Values from experiment

## Mg3TiB2O8 (Pnma, at 589 nm, warwickite, middle principal value)
Measured results
refractive index: 1.809

## LiTaO3 (at 633 nm, interpolated in wavelength from measured data, along c, 298 K)
Measured results
refractive index: 2.182

## Al2(PO4)(VO4)(H2O)8 (at 589 nm, schoderite, greatest principal value)
Measured results
refractive index: 1.565

## SnO2 (film, 4e+20 carriers per cm³, oxygen-deficient SnOx doped with 1.4 mol% Sb, spray-deposited)
Measured results
refractive index: 1.96

## Na8(AlSiO4)6SO4 (at 589 nm, noselite)
Measured results
refractive index: 1.5

## AgCl (at 2000 nm, cubic, 298 K)
Measured results
refractive index: 2.0062

## Na2HPO4 (at 589 nm, least principal value)
Measured results
refractive index: 1.483

## Al4(SO4)6(H2O)27 (at 589 nm, meta-alunogen, least principal value)
Measured results
refractive index: 1.469

## Ca2SiO4 (at 589 nm, α, middle principal value)
Measured results
refractive index: 1.72

## ZnS (uniaxial form, typical value, in the basal plane)
Measured results
refractive index: 2.354

## SiC (at 691.1 nm, hexagonal, 298 K)
Measured results
refractive index: 2.62

## Pb(UO2)(SiO4)(H2O) (P21/c, at 589 nm, kasolite, middle principal value)
Measured results
refractive index: 1.91

## (PbCO3)2Pb(OH)2 (hexagonal, in the basal plane)
Measured results
refractive index: 2.09

## CaNi(AsO4)(OH) (P212121, at 589 nm, nickelaustinite, natural, contains some Cu, Zn, Fe, Mg, Co, least principal value)
Measured results
refractive index: 1.77

## Sb (at 10000 nm, along c)
Measured results
refractive index: 5.0755

## Mn3Al2(SiO4)3 (Ia-3d, spessartite garnet, gemstone)
Measured results
refractive index: 1.81

## NaAlSi3O8 (at 589 nm, analbite (triclinic, disordered), least principal value)
Measured results
refractive index: 1.527

## Al2O3 (R-3c, at 500 nm, sapphire, in the basal plane)
Measured results
refractive index: 1.77

## BaF2 (at 1500 nm)
Measured results
refractive index: 1.466

## MgO (median index)
Measured results
refractive index: 1.74

## MnSn(BO3)2 (at 589 nm, tusionite)
Measured results
refractive index: 1.854

## C (Fd-3m, film, diamond)
Measured results
refractive index: 2.38

## K2ZrSi6O15 (at 589 nm, dalyite, greatest principal value)
Measured results
refractive index: 1.601

## Al6Si2O13 (mullite, average index)
Measured results
refractive index: 1.64